Measured properties

formula, source, density [g/cm³]
MgSiO3 (monoclinic), experimental, 3.2
Zn (initial density of shock-wave samples), experimental, 7.1
Si3N4 (β), experimental, 3.2
"CaWO4 (I41/a, scheelite, approximate)", experimental, 6